Measured properties

- TiO (alpha): standard entropy (measured) 35 J/(mol K)
- Ti (298 K): standard entropy (measured) 30 J/(mol K)
- SnTe (298 K): standard entropy (measured) 101 J/(mol K)
- Ag2O (Pn-3m, Cu2O type, 298 K): standard entropy (measured) 122 J/(mol K)